Reported measurements

Researchers measured Al88Y2Ni10 (amorphous) and found that its Vickers hardness is 340 kgf/mm².
Researchers measured Fe (polycrystal, Armco commercial-purity iron, as-received, 10 kgf load, 298 K) and found that its Vickers hardness is 85 kgf/mm².
When Mg3Si4O10(OH)2 (talc) is measured, the Vickers hardness is 30 kgf/mm².
When W ((100) face, 400 g load, grown on a Pintsch wire) is measured, the Vickers hardness is 350 kgf/mm².